Values from experiment

Measurements on Al2O3 (293 to 2073 K) yield a linear thermal expansion coefficient of 10.6 10⁻⁶/K.
Measurements on Ti2InC (polycrystal, 211 MAX phase) yield a linear thermal expansion coefficient of 9.5 10⁻⁶/K.
By experiment, one obtains for MgTi1.6Zr0.4O5 (pseudobrookite, Cmcm setting, along c, 293 to 793 K) a linear thermal expansion coefficient of 14.3 10⁻⁶/K.
Measurements on YbC2 (I4/mmm, CaC2 type, along a, 5 to 297 K) yield a linear thermal expansion coefficient of 5 10⁻⁶/K.
By experiment, one obtains for Fe (standard conditions) a linear thermal expansion coefficient of 11.8 10⁻⁶/K.
By experiment, one obtains for Nb (10 K) a linear thermal expansion coefficient of 0.044 10⁻⁶/K.
By experiment, one obtains for Al2O3 (ceramic, density 3.60 g/cm3, 298 to 423 K) a linear thermal expansion coefficient of 6.7 10⁻⁶/K.
Measurements on Kr (solid, 10 K) yield a linear thermal expansion coefficient of 56 10⁻⁶/K.
Measurements on Er2W3O12 (orthorhombic, along c, 473 to 1073 K) yield a linear thermal expansion coefficient of -6.7 10⁻⁶/K.
Measurements on S yield a linear thermal expansion coefficient of 80 10⁻⁶/K.
Measurements on Lu (673 K) yield a linear thermal expansion coefficient of 12.5 10⁻⁶/K.
Measurements on AgBiTe2 (above 120 C, intermediate phase) yield a linear thermal expansion coefficient of 20 10⁻⁶/K.
Measurements on MgO (ceramic, 673 K) yield a linear thermal expansion coefficient of 13 10⁻⁶/K.
By experiment, one obtains for SiC (ceramic, α, sintered, 298 to 973 K) a linear thermal expansion coefficient of 4 10⁻⁶/K.
By experiment, one obtains for CuInSe2 (I-42d, chalcopyrite) a linear thermal expansion coefficient of 7.1 10⁻⁶/K.
By experiment, one obtains for Co0.4Ni0.6 (film, electrodeposited, 293 to 533 K) a linear thermal expansion coefficient of 13.1 10⁻⁶/K.